[experimental] Ir (clean surface): work function = 4.9 eV